Experiments find that Au (in air, 1123 K) has a mean surface energy of 1.48 J/m². Experiment gives Fe (in inert atmosphere, averaged over orientations, 1723 K) a mean surface energy of 2.1 J/m².